Values from experiment

formula	work of adhesion (measured) [J/m²]
Cr3C2 (liquid metal, nonreactive, approximate value, with Cu, 1373 K)	2.2
CaO (liquid metal, in Ar, with Fe)	0.806
SiC (liquid metal with 0.8 at% Si, with Sn, 1473 K)	0.212
Fe3O4 ((111) face, solid metal particles, ultrahigh vacuum, with Ag)	2.5
SiO2 (liquid metal, in high vacuum, with Ni, 1773 K)	0.803
ZrO2 (liquid metal, with Co)	0.95
Al2O3 (sapphire, liquid metal, corrected to 1500 C, with Ni0.9924In0.0076, 1773 K)	1.13
SiO2 (amorphous, adhered layer is 2-5 layer graphene, not a metal, with C)	0.31
B4C (liquid metal, with Si, 1703 K)	1.6
CrB2 (liquid metal, in argon, with Ni)	3.31
C ((111) face, diamond, liquid metal, natural face, roughness Ra 0.010-0.013 um, with Ag, 1373 K)	0.371
C ((100) face, diamond, liquid metal, face roughness Ra 0.010 um, with Ag, 1373 K)	0.191
SiO2 (liquid metal, in Ar, with Pb, 1198 K)	0.218
B4C (liquid metal, with Cu, 1373 K)	0.38
NbB2 (liquid metal, argon, with Co)	3.46
Al2O3 (liquid metal, at metal's melting point, with Mn)	1.285